Laboratory data

| composition | Young's modulus [GPa], experimental |
|---|---|
| Pd77.5Ni6Si16.5 (amorphous) | 88 |
| W (bcc) | 388 |
| MoSi2 (tetragonal) | 440 |
| Ta (polycrystal, 99.9% pure, annealed at 1350 C, 298 K) | 193 |